| compound | ordered moment [μB], experimental |
|---|---|
| CrAs (for Cr) | 1.7 |
| CoCl2(H2O)2 (for Co) | 3.3 |
| Ho2Fe14BH3.1 (4f site, R11, for Ho, 20 K) | 9.8 |
| CeAgSb2 (P4/nmm, ZrCuSi2 type, approximate, for Ce, along c) | 0.4 |